Experiments find that Ca2MgSi2O7 (akermanite, 298 K) has a heat capacity of 50.672 cal/(mol K).
Experiment gives TiBr2 (298 K) a heat capacity of 18.81 cal/(mol K).